Laboratory data

compound, source, unit cell
"Ce2Zr2.88Ba0.04Nb0.08(MoO4)9 (R-3c, ceramic, trigonal, 298 K)", experimental, "a = 9.836 Å, c = 58.895 Å"
"CoSn1.5Se1.5 (skutterudite, pseudocubic cell)", experimental, a = 8.726 Å
"BaThO3 (powder, cubic perovskite, sample analysis showed excess BaO)", experimental, a = 4.496 Å
CsBa2Ta3O10 (P4/mmm), experimental, "a = 3.965 Å, c = 15.739 Å"
GaN (hexagonal), experimental, "a = 3.19 Å, c = 5.18 Å"
"Po (Pm-3m, simple cubic)", experimental, a = 3.36 Å
Na3ThF7 (hexagonal), experimental, "a = 12.713 Å, c = 10.377 Å"
"Al71.9Cr20.0Si8.1 (P63/mmc, μ′)", experimental, "a = 20.1 Å, c = 12.4 Å"